Experimental results

Co2SiO4 (700 K) was studied experimentally, and its elastic constant C55 equals 59.8 GPa.

As measured, CdSe (300 K) is found to have an elastic constant C55 of 13.2 GPa.

ZnO (300 K) was studied experimentally, and its elastic constant C55 equals 44.8 GPa.

S (α) was studied experimentally, and its elastic constant C55 equals 4.28 GPa.

As measured, Hf (hexagonal, 298 K) is found to have an elastic constant C55 of 55.7 GPa.

As measured, U (α) is found to have an elastic constant C55 of 73.4 GPa.

As measured, Al6Si2O13 (mullite) is found to have an elastic constant C55 of 77.4 GPa.

As measured, Na0.76Ca0.24Al1.24Si2.76O8 (plagioclase, natural An24, finely twinned, treated as monoclinic, X=a Y=b Z=c*) is found to have an elastic constant C55 of 31.2 GPa.

KNbO3 (orthorhombic perovskite, polar axis c, 295 K) was studied experimentally, and its elastic constant C55 equals 25 GPa.

As measured, HIO3 (α) is found to have an elastic constant C55 of 20.6 GPa.

KAlSi3O8 (microcline feldspar, 298 K) was studied experimentally, and its elastic constant C55 equals 23.8 GPa.

As measured, Mg1.84Fe0.16SiO4 (olivine) is found to have an elastic constant C55 of 78.1 GPa.

As measured, Re (hexagonal, 298 K) is found to have an elastic constant C55 of 160.6 GPa.

Al2SiO5 (andalusite) was studied experimentally, and its elastic constant C55 equals 87.8 GPa.

SbSI (paraelectric (phase I), constant electric displacement, 295 K) was studied experimentally, and its elastic constant C55 equals 9.2 GPa.

As measured, Al2BeO4 (chrysoberyl, 298 K) is found to have an elastic constant C55 of 145.8 GPa.